Values from experiment

Task: give the experimental result for MgSO4(H2O)4 (P21/c, starkeyite, 298 K).
Answer: formation enthalpy -2496.6 kJ/mol

Q: What formation enthalpy has been measured for PuSb (298 K)?
A: -150 kJ/mol.

Task: give the experimental result for La2O3 (hexagonal).
Answer: formation enthalpy -1794.2 kJ/mol

Task: give the experimental result for MoO3 (orthorhombic, 298 K).
Answer: formation enthalpy -745 kJ/mol

Task: give the experimental result for InCl2 (298 K).
Answer: formation enthalpy -362.9 kJ/mol

Q: What formation enthalpy has been measured for AgNO3 (298 K)?
A: -120.7 kJ/mol.

Q: What formation enthalpy has been measured for Rh2S3 (298 K)?
A: -262.8 kJ/mol.

Q: What formation enthalpy has been measured for MgCd (Pmma, B19)?
A: -16.3 kJ/mol.

Q: What formation enthalpy has been measured for TlCl3 (298.15 K)?
A: -315.1 kJ/mol.

Q: What formation enthalpy has been measured for Ca2Al2SiO7(H2O)5.5 (AFm, 298 K)?
A: -5603.4 kJ/mol.

Q: What formation enthalpy has been measured for WCl5 (298 K)?
A: -515 kJ/mol.

Task: give the experimental result for Cd2Cl4(H2O)5 (monoclinic, 298 K).
Answer: formation enthalpy -2263 kJ/mol

Q: What formation enthalpy has been measured for ZnTe (F-43m, zincblende, 298 K)?
A: -120.5 kJ/mol.

Task: give the experimental result for SiB6.
Answer: formation enthalpy -122 kJ/mol

Task: give the experimental result for NbO2 (tetragonal, 298 K).
Answer: formation enthalpy -807 kJ/mol

Q: What formation enthalpy has been measured for Ce2O3 (A-type hexagonal)?
A: -1802.9 kJ/mol.

Q: What formation enthalpy has been measured for V2O5 (orthorhombic, 298 K)?
A: -1551 kJ/mol.

Task: give the experimental result for TiN (fcc).
Answer: formation enthalpy -338 kJ/mol

Task: give the experimental result for SrCrO4 (monoclinic).
Answer: formation enthalpy -1435 kJ/mol

Q: What formation enthalpy has been measured for KBF4 (298 K)?
A: -1881.5 kJ/mol.

Task: give the experimental result for BaH2 (Pnma, α, PbCl2 type, 298 K).
Answer: formation enthalpy -172 kJ/mol

Task: give the experimental result for CoCl2(H2O)6 (298.15 K).
Answer: formation enthalpy -2130 kJ/mol

Task: give the experimental result for KH (298 K).
Answer: formation enthalpy -58 kJ/mol

Task: give the experimental result for Ba1.400UO3.604 (298.15 K).
Answer: formation enthalpy -1982.1 kJ/mol

Task: give the experimental result for As2O3 (octahedral).
Answer: formation enthalpy -657.4 kJ/mol

Q: What formation enthalpy has been measured for Cu(NO3)2(H2O)6 (P-1, 298.15 K)?
A: -2110 kJ/mol.

Task: give the experimental result for MnP.
Answer: formation enthalpy -113 kJ/mol

Q: What formation enthalpy has been measured for SrI2(NH3)6?
A: -1200 kJ/mol.

Q: What formation enthalpy has been measured for Cu2O (298 K)?
A: -170.7 kJ/mol.

Q: What formation enthalpy has been measured for Mn5N2 (298 K)?
A: -201.8 kJ/mol.

Task: give the experimental result for MoO3.
Answer: formation enthalpy -737 kJ/mol

Task: give the experimental result for Fe3O4 (α, 298 K).
Answer: formation enthalpy -1116.7 kJ/mol